Measured properties

formula & method & Néel temperature [K] \\
\hline
TmMnO3 (hexagonal YMnO3 type, approximate) & experiment & 86 \\
CePd2Si2 (I4/mmm, ThCr2Si2 type, approximate, ambient pressure) & experiment & 10 \\
CrAs (Pnma, MnP type, first-order transition, helimagnetic) & experiment & 267 \\
GdMn2Ge2 (I4/mmm, ThCr2Si2 type, Mn sublattice ordering, approximate) & experiment & 365 \\
CeIrSi3 (I4mm, BaNiSn3 type) & experiment & 5 \\
CoCs3Cl5 & experiment & 0.52 \\
Ba2CoWO6 (cubic perovskite-related) & experiment & 17 \\
MnAu3 & experiment & 145 \\
CuSO4(H2O)5 & experiment & 0.034 \\
CeAg2In & experiment & 2.7 \\
LaMnO3.055 (11% Mn4+, approximate) & experiment & 133 \\
DyMo6S8 (nominal Dy content 1.0 to 1.2) & experiment & 0.4 \\